(NH4)2Ca2(SO4)3 (P213, langbeinite) by measurement -> unit cell a = 10.536 Å